The energy gap is 1.6 eV for Tl2Mn2O7 and 2.58 eV for Tl3NbS4.